Laboratory data

formula	elastic constant C11 (experimental) [GPa]
NaCl (Fm-3m, halite)	48.7
Re (P63/mmc, hcp, adiabatic, 298 K)	617.73
PbS (cubic, 298 K)	126
GaSb	88.3
Ca5(PO4)3F (fluorapatite, 298 K)	143.4
Hg (solid, 83 K)	36
Cd0.5Zn0.5Te (zincblende)	60
W (Im-3m, bcc, 298 K)	515
NaCl	57.5
(NH4)2BeF4 (190 K)	39.48
Si3N4 (amorphous, film, isotropic PECVD film, 102 nm thick, density 2.8 g/cm3)	192
K	3.715
Ag0.9378Pd0.0622 (298 K)	127.7
GaSb (F-43m, zinc blende, 300 K)	88.38
Cu3Au (cubic, adiabatic, 298 K)	190.7
Zn (hexagonal)	163.5
W (Im-3m, bcc, 298 K)	523
Cd (hexagonal, 293 K)	121
HgTe	58.5
LiNbO3 (constant field)	203
Ni (cubic, 298 K)	246.5
Mg1.7Fe0.22SiH0.16O4 (Fd-3m, hydrous ringwoodite (γ))	298
Fe2SiO4 (fayalite, 440 K)	263.1
KI (Fm-3m, NaCl structure, adiabatic, 298 K)	27.6